Measured properties

- CoSb3 (3e+18 carriers per cm³, skutterudite, Ni-doped, n-type, 298 K): Seebeck coefficient (lab-measured) -350 μV/K
- CdSb (3e+18 carriers per cm³, p-type, Ag doped): Seebeck coefficient (lab-measured) 323 μV/K
- Si (1.5e+19 carriers per cm³, p-type, B-doped, density is acceptor concentration): Seebeck coefficient (lab-measured) 500 μV/K
- Ce3Pd20Si6 (Fm-3m, approximate, somewhat above 20 K): Seebeck coefficient (lab-measured) 45 μV/K
- Zn (hexagonal, 273 K): Seebeck coefficient (lab-measured) 1.9 μV/K
- Ti (99.93% pure, 373 K): Seebeck coefficient (lab-measured) 8.1 μV/K
- Tl2Ba2Ca0.8Y0.2Cu1.92Co0.08O8 (ceramic, Tl-2212, nominal cations, 300 K): Seebeck coefficient (lab-measured) 26 μV/K
- Bi (mean over range; scale has Pb near zero, 273 to 373 K): Seebeck coefficient (lab-measured) -68 μV/K
- Tb (1000 K): Seebeck coefficient (lab-measured) 0.6 μV/K
- Ni3Al (500 K): Seebeck coefficient (lab-measured) 1.8 μV/K
- Ag (1173.1 K): Seebeck coefficient (lab-measured) 11.02 μV/K
- TiC0.46 (approximate value): Seebeck coefficient (lab-measured) 0.5 μV/K
- Ir (773 K): Seebeck coefficient (lab-measured) -1.3 μV/K
- LaB6: Seebeck coefficient (lab-measured) 0.1 μV/K
- Al68.5Pd22.9Re8.6 (icosahedral quasicrystal, 298 K): Seebeck coefficient (lab-measured) -10 μV/K
- K0.01Sn0.99Se (polycrystal, 9.2e+18 carriers per cm³, p-type, perpendicular to pressing direction, 773 K): Seebeck coefficient (lab-measured) 421.4 μV/K
- Sb2Te3 (film, 8.5e+19 carriers per cm³, p-type, no Te nanoparticles): Seebeck coefficient (lab-measured) 121 μV/K
- SrRuO3 (perovskite, approximate value, 300 K): Seebeck coefficient (lab-measured) 35 μV/K
- Mn3Si: Seebeck coefficient (lab-measured) 18 μV/K
- W (300 K): Seebeck coefficient (lab-measured) 1.07 μV/K
- NbC0.855: Seebeck coefficient (lab-measured) -5.8 μV/K
- CeB6: Seebeck coefficient (lab-measured) 2.8 μV/K
- Pb (300 K): Seebeck coefficient (lab-measured) -1.047 μV/K
- Fe (mean over range; scale has Pb near zero, 273 to 373 K): Seebeck coefficient (lab-measured) 15 μV/K